Reported measurements

## Ni (along [100])
Experimental results
Young's modulus: 138 GPa

## Fe (Im-3m, bcc, along [100])
Experimental results
Young's modulus: 124 GPa

## C (amorphous, film, diamond-like carbon, sputtered at room temperature, 300 W, on Al)
Experimental results
Young's modulus: 120 GPa

## SiO2 (amorphous, silica glass, 293 K)
Experimental results
Young's modulus: 73 GPa

## Zn (P63/mmc, hcp, approximate, 298 K)
Experimental results
Young's modulus: 114 GPa

## Ho (hcp)
Experimental results
Young's modulus: 67.1 GPa

## (ZrO2)0.97(Y2O3)0.03 (ceramic, partially stabilised with 3 mol% Y2O3, 298 K)
Experimental results
Young's modulus: 205 GPa

## Ta (Im-3m, bcc)
Experimental results
Young's modulus: 196 GPa

## BaAl2Si2O8 (ceramic, celsian, flexural modulus, 1366 K)
Experimental results
Young's modulus: 87 GPa

## Cu0.706Zn0.294 (70Cu-30Zn brass by weight, 298 K)
Experimental results
Young's modulus: 110 GPa

## C (polycrystal, graphite, isotropic graphite, extrapolated to zero porosity, 298 K)
Experimental results
Young's modulus: 25.5 GPa

## NaCl
Experimental results
Young's modulus: 36.9 GPa

## C (diamond)
Experimental results
Young's modulus: 1171 GPa

## Si3N4 (ceramic, technical ceramic, density 3.2 g/cm3)
Experimental results
Young's modulus: 330 GPa

## AlMoNbSiTaTiVZrN8 (film, nominal equimolar metals)
Experimental results
Young's modulus: 350 GPa

## CdTe
Experimental results
Young's modulus: 36.5 GPa